copper aluminum diselenide (CuAlSe₂)
Bandgap: 2.67 eV

magnesium silicide (Mg₂Si)
Bandgap: 0.78 eV

cerium monosilicide (CeSi)
Bandgap: 0 eV

magnesium silicon phosphide
Bandgap: 2.03 eV